OsBe2 is a metal ($E_g$ = 0 eV). $E_g$(osmium(IV) sulfide) = 2.0 eV.